The valence and conduction bands of Mg2GeSe4 are separated by 2.02 eV.

The valence and conduction bands of Li4CdGe2S7 are separated by around 3.6 eV.

Take the energy gap of Cu2ZnGeS4 (orthorhombic) to be approximately 2.1 eV.

Take the energy gap of Li2Ga2GeS6 to be around 3.51 eV.

For Mg2Ge, Eg = 0.54 eV.

How wide is the energy gap in Ba4Ge3S9Cl2? It's 2.91 eV.